Values from experiment

Task: give the experimental result for SiO2 (amorphous, at 3370 nm, fused silica, 1101 K).
Answer: refractive index 1.4191

Task: give the experimental result for Al2O3 (R-3c, at 589 nm, corundum, in the basal plane).
Answer: refractive index 1.771

Q: What refractive index has been measured for KPt(NH3)Cl(NO2)2 (greatest principal value)?
A: 1.752.

Task: give the experimental result for ZnS (film, visible).
Answer: refractive index 2.32

Task: give the experimental result for Pb4(SO4)(CO3)2(OH)2 (Pbca, at 589 nm, macphersonite, least principal value).
Answer: refractive index 1.87

Q: What refractive index has been measured for SiO2 (amorphous, film, at 633 nm, ion-assisted sputtering, 300 V assist beam)?
A: 1.476.

Task: give the experimental result for NaAlSi2O6 (at 589 nm, jadeite, least principal value).
Answer: refractive index 1.654

Q: What refractive index has been measured for SiO2 (at 768.2 nm, quartz, along c, 293 K)?
A: 1.5479.

Q: What refractive index has been measured for Ca6Mn2(SO4)2(CO3)2(OH)12(H2O)24 (at 589 nm, jouravskite, along c)?
A: 1.54.

Task: give the experimental result for TiO (film, at 550 nm, sputtered film).
Answer: refractive index 2.1

Q: What refractive index has been measured for Ca2P2O7 (at 589 nm, greatest principal value, 298 K)?
A: 1.605.

Task: give the experimental result for Sr10(PO4)6F2 (at 589 nm, apatite, synthetic, in the basal plane).
Answer: refractive index 1.621

Task: give the experimental result for SiO2 (amorphous, fused quartz, average index, visible region).
Answer: refractive index 1.46

Task: give the experimental result for SiC (at 589 nm, along c).
Answer: refractive index 2.693

Q: What refractive index has been measured for Al(OH)3 (at 589 nm, middle principal value)?
A: 1.577.

Task: give the experimental result for Cr (film, at 650 nm).
Answer: refractive index 3.67

Task: give the experimental result for PbSe (at 10600 nm, 298 K).
Answer: refractive index 4.7

Task: give the experimental result for InAs (at 508.1 nm).
Answer: refractive index 4.489

Q: What refractive index has been measured for La3Ga5SiO14 (at 589 nm, langasite, in the basal plane, 298 K)?
A: 1.909.

Q: What refractive index has been measured for SiO2 (at 589 nm, α-tridymite, single value listed)?
A: 1.47.

Q: What refractive index has been measured for Pb2Mn2Si2O9 (C2221, at 589 nm, kentrolite, greatest principal value)?
A: 2.31.

Task: give the experimental result for Cs3BiCl6 (at 589 nm, least principal value).
Answer: refractive index 1.734

Q: What refractive index has been measured for Ga2O3 (at 980 nm, lower of two values)?
A: 1.84.

Q: What refractive index has been measured for Ba2Si3O8 (at 589 nm, orthorhombic, least principal value)?
A: 1.62.

Task: give the experimental result for AlP (F-43m, at 520 nm, zinc blende, close to the bandgap wavelength).
Answer: refractive index 3

Q: What refractive index has been measured for MnFe2(PO4)2(OH)2(H2O)4 (P21/c, at 589 nm, earlshannonite, greatest principal value)?
A: 1.765.

Q: What refractive index has been measured for Se (at 4000 nm, hexagonal, along c)?
A: 3.7.

Q: What refractive index has been measured for ZnTe (at 600 nm, cubic, 300 K)?
A: 3.08.

Task: give the experimental result for Al3(UO2)(PO4)3(OH)2(H2O)13 (P21/c, at 589 nm, moreauite, least principal value).
Answer: refractive index 1.54

Q: What refractive index has been measured for TiO2 (film, at 800 nm, substrate at 200 C)?
A: 2.23.

Task: give the experimental result for Al(OH)3 (at 589 nm, nordstrandite, middle principal value).
Answer: refractive index 1.583

Task: give the experimental result for ZnSe (at 514 nm, 300 K).
Answer: refractive index 2.721